Values from experiment

## C (at 488 nm, graphite, along c)
Experimental results
refractive index: 2.03

## NH4H2PO4 (at 546 nm, along c)
Experimental results
refractive index: 1.48

## RbFe(SO4)2(H2O)12 (at 589 nm, cubic)
Experimental results
refractive index: 1.4823

## Ta2O5 (film, at 400 nm, e-beam evaporated at 275 C, no ion bombardment)
Experimental results
refractive index: 2.16

## ZnS (transparent range, rounded)
Experimental results
refractive index: 2.4

## PbCO3 (at 527 nm, cerussite, greatest principal value)
Experimental results
refractive index: 2.0934

## TiO2 (P42/mnm, at 1000 nm, rutile)
Experimental results
refractive index: 2.49

## Ni (sodium or white light)
Experimental results
refractive index: 2.01

## NaAlSi3O8 (at 589 nm, albite, middle principal value)
Experimental results
refractive index: 1.5331

## K5Pr(SO4)4 (at 591 nm, least principal value)
Experimental results
refractive index: 1.552

## SnO2 (P42/mnm, cassiterite, green light, in the basal plane)
Experimental results
refractive index: 2.0115

## Cs2Mg(SO4)2(H2O)6 (at 589 nm, monoclinic Tutton's salt, greatest principal value)
Experimental results
refractive index: 1.4916

## (NH4)Fe3(SO4)2(OH)6 (R-3m, at 589 nm, ammoniojarosite, in the basal plane)
Experimental results
refractive index: 1.8

## Os (polycrystal, at 443 nm)
Experimental results
refractive index: 5.07

## Ca(UO2)4(AsO4)2(OH)4(H2O)6 (Cmcm, at 589 nm, arsenuranylite, least principal value)
Experimental results
refractive index: 1.738

## InAs (extrapolated to infinite wavelength)
Experimental results
refractive index: 3.76